- Fe3Si (Fe site I, for Fe): hyperfine field (experimental) 305 kOe
- Ni (dilute implanted 129I impurity with one trapped vacancy, for I, 4.2 K): hyperfine field (experimental) 266 kOe
- Eu3Fe5O12 (garnet, Eu3+, lower-field of two inequivalent sites, value at 0 K, for Eu, 0 K): hyperfine field (experimental) 570 kOe
- FeB (saturation (low-temperature) value, for Fe): hyperfine field (experimental) 131 kOe